K2Ca23Si12O48 (at 589 nm, probably hexagonal, along c) was studied experimentally, and its refractive index equals 1.7.

CoSiF6(H2O)6 (at 589 nm, trigonal, in the basal plane) was studied experimentally, and its refractive index equals 1.4.

Mg2GeO4 (Fd-3m, at 589 nm, spinel) was studied experimentally, and its refractive index equals 1.8.

TiO2 (film, approximate) was studied experimentally, and its refractive index equals 2.7.

As measured, Al2O3 (film, atomic layer deposited, approximate) is found to have a refractive index of 1.6.

As measured, SiO2 (amorphous, at 643.9 nm, vitreous) is found to have a refractive index of 1.5.

As measured, SrAl3(PO4)2(OH)5(H2O) (at 589 nm, goyazite, natural mineral with minor Ba, along c) is found to have a refractive index of 1.6.

Mn5(AsO3OH)2(AsO4)2(H2O)4 (C2/c, at 589 nm, villyaellenite, middle principal value) was studied experimentally, and its refractive index equals 1.7.

MgSO4(H2O)7 (at 656.3 nm, epsomite, middle principal value) was studied experimentally, and its refractive index equals 1.5.

As measured, K3Cr(CN)6 (P21/c, at 589 nm, middle principal value) is found to have a refractive index of 1.5.

As measured, KCa4FSi8O20(H2O)8 (P4/mnc, at 589 nm, apophyllite, in the basal plane) is found to have a refractive index of 1.5.

Tl2Co(SO4)2(H2O)6 (at 589 nm, least principal value) was studied experimentally, and its refractive index equals 1.6.

K3Li2Nb5O15 (at 600 nm, in the basal plane, 303 K) was studied experimentally, and its refractive index equals 2.3.

KAlSi3O8 (orthoclase, orientation-averaged, visible, relative to air) was studied experimentally, and its refractive index equals 1.5.

As measured, NH4H2PO4 (at 589 nm, body-centered tetragonal, in the basal plane) is found to have a refractive index of 1.5.

CsNO3 (at 589 nm, in the basal plane) was studied experimentally, and its refractive index equals 1.6.

As measured, SnO2 (P42/mnm, at 589 nm, cassiterite, greatest principal value) is found to have a refractive index of 2.1.

ZnSe (polycrystal, at 10200 nm, CVD) was studied experimentally, and its refractive index equals 2.4.

As measured, KAlSiO4 (at 589 nm, kalsilite) is found to have a refractive index of 1.5.

Li4SiO4 (at 589 nm, pseudohexagonal, greatest principal value) was studied experimentally, and its refractive index equals 1.6.

As measured, FeCl2 (at 589 nm, lawrencite, hexagonal crystal) is found to have a refractive index of 1.6.

As measured, SiO2 (at 589 nm, quartz, mean refractive index) is found to have a refractive index of 1.5.

Sb (at 1500 nm, in the basal plane) was studied experimentally, and its refractive index equals 4.7.

NH4H2PO4 (at 656 nm, in the basal plane) was studied experimentally, and its refractive index equals 1.5.